Experimental results

[experimental] Mn2As: melting point = 1029 °C
[experimental] TmI2: melting point = 756 °C